formula & method & activation energy of diffusion [kJ/mol] \\
\hline
Fe (polycrystal, γ, for Fe, 1443 to 1634 K) & experiment & 284.12 \\
LaPO4 (P21/c, monazite, 3He, synthetic, proton-bombarded, 694 um grain, for He) & experiment & 196 \\
Ir (fcc, for Ir) & experiment & 438.8 \\
Ge (Fd-3m, diamond cubic, lattice self-diffusion, for Ge) & experiment & 287 \\
Li (for Na, 330 to 450 K) & experiment & 52.8 \\
Ti (for Ag, 1213 to 1863 K) & experiment & 180 \\
Al0.455Ni0.545 (polycrystal, for Ni, 1273 to 1623 K) & experiment & 250.4 \\
Ag (bulk self-diffusion, for Ag) & experiment & 191 \\
Cr0.1169Ni0.8831 (polycrystal, for Cr, 1223 to 1523 K) & experiment & 229 \\
Nb (for Ti, 1267 to 1765 K) & experiment & 364 \\
Cr0.0993Ni0.9007 (polycrystal, for Ni, 1223 to 1523 K) & experiment & 238.6 \\
Mg (for Sn, along c, 748 to 903 K) & experiment & 149.9 \\